According to lab measurements, La2SiO5 (RE2[SiO4]O structure type A) has a monoclinic angle β of 108.21 °.

In the laboratory, W20O58 (long-term heating in vacuo) shows a monoclinic angle β of 85 °.